Laboratory data

composition, source, Néel temperature [K]
EuTe (zero applied field), lab-measured, 9.6